composition & method & Curie-Weiss temperature [K] \\
\hline
Er (in the basal plane) & experiment & 33 \\
GdPb3 (Pm-3m, AuCu3 type) & experiment & -68 \\
PrScO3 (Pnma, orthorhombic, Pbnm) & experiment & -8 \\
NpCl3 (P63/m, LaCl3 type) & experiment & -82 \\
La2NiO4 (approximate, from high-temperature Curie-Weiss region above 200 K) & experiment & -500 \\
ThU2S5 & experiment & -27 \\
LiNiPO4 (Pnma, orthorhombic) & experiment & -79 \\
MnCr2S4 & experiment & -10 \\
YbFe4P12 (Im-3, filled skutterudite) & experiment & -67 \\
Sr8Mn3N8 (Sr8[MnN3]2[MnN2], isotypic with monoclinic Sr8[FeN3]2[FeN2]) & experiment & -62 \\
Fe0.98O (Curie-Weiss fit, 970-1500 K) & experiment & -40 \\
Sm0.55Sr0.45MnO3 (fit above about 2Tc) & experiment & 270 \\